{"formula": "BaFe18O27", "source": "measured", "Curie temperature [K]": 728}
{"formula": "Y2Fe15.3Co1.7", "source": "measured", "Curie temperature [K]": 500}
{"formula": "GdCo11.5Fe0.5B6 (R-3m)", "source": "measured", "Curie temperature [K]": 155}
{"formula": "LaFe11.05Co0.94Si1.01 (peak of adiabatic temperature change, 0-1 T)", "source": "measured", "Curie temperature [K]": 287.1}
{"formula": "Na5V3F14 (powder)", "source": "measured", "Curie temperature [K]": 21.2}
{"formula": "Pr0.5Sr0.5MnO3 (bulk, paramagnetic to ferromagnetic, antiferromagnetic at lower temperature)", "source": "measured", "Curie temperature [K]": 290}
{"formula": "LaBaMn2O6 (A-site ordered perovskite, tetragonal)", "source": "measured", "Curie temperature [K]": 330}
{"formula": "Fe3GeTe2 (film, 8 nm thick MBE film, approximate value)", "source": "measured", "Curie temperature [K]": 200}
{"formula": "MnP (Pnma, MnP type)", "source": "measured", "Curie temperature [K]": 298}
{"formula": "Ni (Im-3m, film, bcc, grown on GaAs(100), thickness up to 3.5 nm)", "source": "measured", "Curie temperature [K]": 456}
{"formula": "Eu2SiO4 (orthorhombic)", "source": "measured", "Curie temperature [K]": 7}
{"formula": "NdCo8.4Mn3.6 (I4/mmm, ThMn12 type)", "source": "measured", "Curie temperature [K]": 370}
{"formula": "Pt0.992Co0.008 (polycrystal, magnetic ordering temperature, approximate)", "source": "measured", "Curie temperature [K]": 3.15}
{"formula": "CoRh1.5Fe0.5O4", "source": "measured", "Curie temperature [K]": 160}
{"formula": "LuFe4B", "source": "measured", "Curie temperature [K]": 580}
{"formula": "NdOs2", "source": "measured", "Curie temperature [K]": 23}